Laboratory data

Experiment gives Cu9Sb2 (δ (A3 superstructure)) a unit cell of a = 10.84 Å, c = 8.61 Å.
Experiment gives LiMg0.5Mn1.5O4 (spinel, superstructure on octahedral sites) a unit cell of a = 8.18 Å.
Experiment gives Ni50.14Ti49.86 (B19' martensite, unique axis c setting, 293 K) a unit cell of a = 2.89 Å, b = 4.64 Å, c = 4.12 Å.
Experiment gives LuPdIn (P-62m, Fe2P type) a unit cell of a = 7.63 Å, c = 3.68 Å.
Experiments find that Pd2HfAl (Fm-3m, polycrystal, L2_1) has a unit cell of a = 6.37 Å.
Experiments find that TiBr3 (R-3, BiI3 type) has a unit cell of c = 18.65 Å.
Experiments find that Cu3Bi2S3I3 has a unit cell of a = 28.06 Å, b = 4.11 Å, c = 10.58 Å.
Experiment gives Hf4Ni4Si7 (I4/mmm, Co4Zr4Ge7 type) a unit cell of a = 12.87 Å, c = 5.09 Å.
Experiments find that Pb8Na2(VO4)6 (P63/m, apatite) has a unit cell of a = 10.06 Å, c = 7.33 Å.
Experiment gives NaMnF3 (perovskite, single-formula perovskite pseudocell) a unit cell of a = 4 Å, b = 3.99 Å, c = 4 Å.
Experiments find that Ba2CdMnAl2F14 (BaMnGaF7 type) has a unit cell of a = 13.74 Å, b = 5.25 Å, c = 14.64 Å.
Experiment gives FeSe2 (marcasite) a unit cell of a = 4.82 Å, b = 5.81 Å, c = 3.6 Å.
Experiments find that BGe0.3Mo1.7 (Mg2Cu type) has a unit cell of a = 15.41 Å, b = 7.86 Å, c = 4.57 Å.
Experiments find that MoPO5 (P4/n) has a unit cell of a = 6.18 Å, c = 4.29 Å.
Experiment gives Ca2H2Si2O7(H2O) (suolunite) a unit cell of a = 11.15 Å, b = 19.67 Å, c = 6.08 Å.
Experiments find that Zr2Si (I4/mcm, CuAl2 type) has a unit cell of a = 6.57 Å.
Experiments find that Al66Ti25Cr3Fe6 (Pm-3m, polycrystal, L1_2) has a unit cell of a = 3.94 Å.
Experiment gives MnS (fcc, 298 K) a unit cell of a = 5.22 Å.
Experiments find that V1.924Cr0.076O3 (corundum, paramagnetic insulating phase) has a unit cell of a = 5 Å, c = 13.91 Å.
Experiments find that BaTiO3 (cubic perovskite, 393 K) has a unit cell of a = 4.01 Å.
Experiment gives Ag2S (Fm-3m, γ (high-temperature fcc), refined composition Ag-deficient, about Ag1.7S, 923 K) a unit cell of a = 6.28 Å.
Experiments find that SiO2 (P3221, α-quartz, room temperature or extrapolated to static limit) has a unit cell of a = 4.92 Å, c = 5.4 Å.
Experiment gives Se (P3121, γ-Se (gray, hexagonal)) a unit cell of a = 4.37 Å, c = 4.96 Å.
Experiments find that Cs2AgGdCl6 (Fm-3m, elpasolite (cubic K2NaAlF6 type)) has a unit cell of a = 10.76 Å.